Measured properties

formula & method & superconducting temperature [K] \\
\hline
V3Si (Pm-3n, A15, residual resistivity ratio 65) & experiment & 16.7 \\
Nb0.167Mo0.167Re0.167Ru0.167Rh0.167Pt0.167 (hcp) & experiment & 2.96 \\
U & experiment & 0.25 \\
Tl2Ba2Ca2Cu3O10 (film, Tl-2223, magnetic onset in 2.5 mT, unoriented polycrystalline 0.7 micron film on YSZ) & experiment & 103 \\
ErRh4B4 (upper transition of reentrant superconductor; superconductivity lost below 0.93 K) & experiment & 8.7 \\
EuBa2Cu3O7 (nominal O7) & experiment & 90 \\
YBa2Cu3O7 (Y123) & experiment & 93 \\
C60Rb2K (fcc) & experiment & 24 \\